In0.27Tl0.73 (tunnelling) | experimental | electron–phonon coupling constant 1.1
Cd | experimental | electron–phonon coupling constant 0.38
Pb0.45Bi0.55 (amorphous) | experimental | electron–phonon coupling constant 2.6
Bi2Te3 ((111) face, surface value, from Debye-Waller temperature dependence) | experimental | electron–phonon coupling constant 0.19
W (from Tc and Debye temperature with mu* = 0.13, McMillan) | experimental | electron–phonon coupling constant 0.28
Nb0.058Mo0.346Re0.139Ru0.380Rh0.077 (hcp) | experimental | electron–phonon coupling constant 0.7
Nb3Sb (Pm-3n, A-15, average over Fermi surface) | experimental | electron–phonon coupling constant 0.3
La0.80Al0.20 (amorphous, from low-temperature thermopower enhancement) | experimental | electron–phonon coupling constant 1.3
In (fct, tunnelling) | experimental | electron–phonon coupling constant 0.83
Pb | experimental | electron–phonon coupling constant 1.4